compound, source, band gap [eV]
"NaTaO3 (perovskite, undoped photocatalyst)", lab-measured, 4.0
SrTiO3 (cubic perovskite), lab-measured, 3.2
"CdS (direct, 298 K)", lab-measured, 2.4
"WSe2 (bulk, indirect)", lab-measured, 1.2
CdTe, lab-measured, 1.61
"LaCuOSe (P4/nmm, direct)", lab-measured, 2.8
"GaAs (direct, E(0) from fit to temperature dependence, photoreflectance, 0 K)", lab-measured, 1.51
"Sn0.7In0.3S (nominal composition, 15 at% In, 298 K)", lab-measured, 1.0
"AgBr (Fm-3m, sodium chloride structure)", lab-measured, 2.68
"B4C (rhombohedral, listed as direct, 298 K)", lab-measured, 2.1
BiOCl (undoped reference sample), lab-measured, 3.21
Li2ZrTeO6 (R3), lab-measured, 4.06
"ZnS (direct, 0 K)", lab-measured, 3.84
"Y3Fe5O12 (garnet, mostly optical)", lab-measured, 3.0
SnSe (Bridgman-grown), lab-measured, 0.9
TlInS2 (indirect), lab-measured, 2.2
CdS (bulk), lab-measured, 2.4
"GaAs (P63mc, wurtzite)", lab-measured, 1.46
"InSb (low temperature, value not stated; from injection laser data)", lab-measured, 0.24
Cd0.65Be0.35Se (direct), lab-measured, 2.45
"Al0.2Ga0.8As (film, low temperature, -400 mV bias, photocurrent onset)", lab-measured, 1.76
"InSb (direct, 300 K)", lab-measured, 0.18
"BeO (P63mc, wurtzite, direct, 77 K)", lab-measured, 10.63
"CdGa2S2Se2 (direct, absorption, 300 K)", lab-measured, 2.67